How wide is the band gap in CdLa2O2Se2? It's about 3.3 eV.

The valence and conduction bands of BiCuTeO are separated by around 0.4 eV.